It takes 1.55 eV to lift an electron across the band gap of tricalcium dinitride (Ca3N2). Magnesium silicon nitride (MgSiN2) is an insulator whose band gap is 5.6 eV.